Measured properties

[experimental] Ca3Ir4Sn13: superconducting temperature = 7 K
[experimental] W (Im-3m, bcc): superconducting temperature = 0.015 K
[experimental] SmBa2Cu3O7 (oxygen content approximate): superconducting temperature = 93.5 K
[experimental] TmRh1.3Sn4.0: superconducting temperature = 2.3 K